Reported measurements

By experiment, one obtains for Fe65Co19Ga16 (along [111]) a saturation magnetostriction of 40 10⁻⁶. Measurements on Fe0.83Ga0.17 (along [111]) yield a saturation magnetostriction of -12 10⁻⁶. By experiment, one obtains for Fe72.5Ga27.5 (P63/mmc, polycrystal, DO19, directionally solidified, minor A2 present) a saturation magnetostriction of -7 10⁻⁶. Measurements on Fe80Ga20 (polycrystal, [001]-textured, directionally solidified, along texture direction, along [100]) yield a saturation magnetostriction of 228 10⁻⁶. Measurements on Ni99.3Co0.5 (polycrystal, 90 K) yield a saturation magnetostriction of -35 10⁻⁶. By experiment, one obtains for Fe78Si10B12 (amorphous, 298 K) a saturation magnetostriction of 33 10⁻⁶. By experiment, one obtains for Eu3Fe5O12 (garnet, along [111], 298 K) a saturation magnetostriction of 1.8 10⁻⁶. Measurements on TbCo0.4Fe1.6 (Fd-3m, polycrystal, MgCu2 type, 298 K) yield a saturation magnetostriction of 1487 10⁻⁶. By experiment, one obtains for Ti0.56Fe2.44O4 (spinel, along [100], 290 K) a saturation magnetostriction of 170 10⁻⁶. By experiment, one obtains for Co0.7Fe0.3 (bulk, homogeneous arc-melted, annealed at 800 C) a saturation magnetostriction of 150 10⁻⁶. By experiment, one obtains for Ni0.958W0.042 (12 wt% W, composition converted from weight percent) a saturation magnetostriction of -16 10⁻⁶. By experiment, one obtains for Co0.689Fe0.311 (polycrystal, in a field of 112 kA/m) a saturation magnetostriction of 130 10⁻⁶. By experiment, one obtains for (MnO)20(MgO)37(Fe2O3)43 (nominal oxide composition, along [100], 300 K) a saturation magnetostriction of -31.6 10⁻⁶. Measurements on Fe (approximate, electrical iron above 99.5% purity, along [100]) yield a saturation magnetostriction of 20 10⁻⁶. Measurements on Tb3Fe5O12 (Ia-3d, garnet, along [100], 298 K) yield a saturation magnetostriction of -3.3 10⁻⁶. By experiment, one obtains for Y3Fe4.52Sc0.48O12 (along [100], 300 K) a saturation magnetostriction of -0.91 10⁻⁶. By experiment, one obtains for Fe80P15Si5 (amorphous, melt-quenched ribbon, 298 K) a saturation magnetostriction of 32 10⁻⁶. By experiment, one obtains for Fe0.105Ni0.895 (polycrystal, 90 wt% Ni) a saturation magnetostriction of -25 10⁻⁶. Measurements on Fe78Si9B13 (amorphous, 25 um thick) yield a saturation magnetostriction of 27 10⁻⁶. By experiment, one obtains for Fe (bcc, along [111]) a saturation magnetostriction of -21.5 10⁻⁶. Measurements on Fe0.966Mo0.034 (along [100], 293 K) yield a saturation magnetostriction of 33 10⁻⁶. By experiment, one obtains for DyAl2 (Fd-3m, cubic Laves, along [100], 0 K) a saturation magnetostriction of -1700 10⁻⁶. By experiment, one obtains for Fe2O3 (hematite, in the basal plane, 298 K) a saturation magnetostriction of 8 10⁻⁶. By experiment, one obtains for NiFe2O4 (Fd-3m, inverse spinel, along [100], 298 K) a saturation magnetostriction of -46 10⁻⁶. By experiment, one obtains for GdCo2 (Fd-3m, C15 cubic Laves, along [100]) a saturation magnetostriction of -1200 10⁻⁶. Measurements on Fe75Al8P11C6 (amorphous, melt-quenched ribbon, 298 K) yield a saturation magnetostriction of 25 10⁻⁶. By experiment, one obtains for TlMnF3 (Pm-3m, cubic perovskite, along [100], 4.2 K) a saturation magnetostriction of -3.2 10⁻⁶. Measurements on Fe3O4 (typical value) yield a saturation magnetostriction of 40 10⁻⁶. By experiment, one obtains for Co0.689Fe0.311 (polycrystal, in a field of 1.12e5 A/m; composition converted from wt%) a saturation magnetostriction of 130 10⁻⁶. Measurements on CrO2 (powder) yield a saturation magnetostriction of 1 10⁻⁶. By experiment, one obtains for Fe83Ga17 (undoped reference alloy) a saturation magnetostriction of 72 10⁻⁶. By experiment, one obtains for Fe40Ni38B18Mo4 (amorphous) a saturation magnetostriction of 8 10⁻⁶.